- AgSbS2 (miargyrite, natural mineral, 100 g load): Vickers hardness (lab-measured) 110 kgf/mm²
- Ga (orthorhombic): Vickers hardness (lab-measured) 7.1 kgf/mm²
- Cr (film, hard chromium plate): Vickers hardness (lab-measured) 1000 kgf/mm²
- SiC (ceramic, α, pressureless sintered, about 99% dense, 298 K): Vickers hardness (lab-measured) 2539 kgf/mm²
- ZrC (Fm-3m, B1): Vickers hardness (lab-measured) 2000 kgf/mm²
- TaB2: Vickers hardness (lab-measured) 2100 kgf/mm²
- BeO (polycrystal): Vickers hardness (lab-measured) 1140 kgf/mm²
- NaCl (doped with SrCl2): Vickers hardness (lab-measured) 35.1 kgf/mm²
- Ho (P63/mmc, hcp): Vickers hardness (lab-measured) 46 kgf/mm²
- TiO (873 K): Vickers hardness (lab-measured) 1000 kgf/mm²
- Al87Y8Ni5 (amorphous): Vickers hardness (lab-measured) 300 kgf/mm²
- CrBe2: Vickers hardness (lab-measured) 1288 kgf/mm²
- Pt0.678Rh0.322 (annealed): Vickers hardness (lab-measured) 90 kgf/mm²
- Ta (polycrystal, plasma e-beam melted ingot; 103 ppm O, 2.5 ppm H): Vickers hardness (lab-measured) 65.1 kgf/mm²
- Nb0.6Ta0.4 (polycrystal, HV 0.2, sintered, cross-rolled to 0.25 mm, annealed 1170 °C 35 min): Vickers hardness (lab-measured) 106 kgf/mm²
- RuS2 (Pa-3, laurite (pyrite type), natural mineral, 25 g load): Vickers hardness (lab-measured) 2870 kgf/mm²